compound & method & Curie-Weiss temperature [K] \\
\hline
Fe0.5409Co0.4591Cl2 (in the basal plane) & experiment & 15 \\
Fe0.02Co0.98Sb3 (skutterudite, nominal Fe content) & experiment & -2.5 \\
Tm (hexagonal, along c) & experiment & 41 \\
MnGeO3 (Pbca, orthorhombic) & experiment & -46 \\
TlMnF3 (polycrystal, from Curie-Weiss fit of NMR shift, not bulk susceptibility, 170 to 300 K) & experiment & -125 \\
NiF2 & experiment & -116 \\
Eu0.5Gd0.5Se (polycrystal) & experiment & 20 \\
Yb0.83Fe4Sb12 (Im-3, filled skutterudite) & experiment & 26 \\
Sr3V2O7 (polycrystal, tetragonal, metallic; Curie-Weiss fit above 100 K with temperature-independent term) & experiment & 24 \\
GdAl3 & experiment & -89 \\
Cs2CrBr4 & experiment & 44 \\
CeZn2 (Imma, KHg2 type) & experiment & -38 \\